| compound | standard entropy [J/(mol K)], measured |
|---|---|
| K2SO4 (orthorhombic, 298 K) | 176 |